composition	diffusion prefactor D0 (lab-measured) [cm²/s]
SiO2 (amorphous, fused silica, Ilmenau silica glass, homogeneous region, under gamma irradiation, two temperatures only, for Na, 1473 to 1573 K)	0.000211
Fe (polycrystal, γ, for C, 1073 to 1673 K)	0.15